formula & method & Curie temperature [°C] \\
\hline
Co21Ge2B6 (Fm-3m, tau (Cr23C6 type)) & experiment & 238 \\
Li0.38Zn0.2Ni0.04Fe2.38O4 (ceramic, spinel) & experiment & 551 \\
Li0.5Fe2.5O4 (inverse spinel) & experiment & 670 \\
Fe0.64Ni0.32Co0.04 & experiment & 230 \\
PtCo (approximate) & experiment & 530 \\
Fe & experiment & 766 \\
Ba3Cu2Fe24O41 (P63/mmc, Z-type hexaferrite) & experiment & 440 \\
Fe3.8Co64.2V2B22Si8 (amorphous) & experiment & 315 \\
MgGa0.6Fe1.4O4 (Fd-3m, polycrystal, spinel, slowly cooled) & experiment & 148 \\
Mn1.11Ga1.23Ge0.66 (P4/nmm, film, MnAlGe type) & experiment & 250 \\
Ni0.981Mo0.019 & experiment & 266 \\
Mn0.35Cu0.15Al0.50 (Pm-3m, kappa phase (CsCl type)) & experiment & 82 \\
Fe3O4 (spinel) & experiment & 590 \\
Gd2Co17 & experiment & 930 \\
Mg0.4Cr0.35Fe0.85O2.2 (nominal composition 40MgO-17.5Cr2O3-42.5Fe2O3 mol%) & experiment & 239 \\
Y3Fe5O12 (film, garnet) & experiment & 293 \\
Ni3Fe (awaruite) & experiment & 620 \\
Fe3C (approximate, kink in crystallised multiphase Fe-P-C sample) & experiment & 210 \\
Mg1.7Fe0.6V0.7O4 (Fd-3m, spinel, slowly cooled) & experiment & -190 \\
Fe (99.98% Fe, hydrogen purified) & experiment & 770 \\
MnFe2O4 & experiment & 295 \\
Y3Fe5O12 (garnet) & experiment & 275 \\
MnBi (quenched high temperature phase, approximate, quenched bulk) & experiment & 200 \\
BaNiFe17O27 & experiment & 523 \\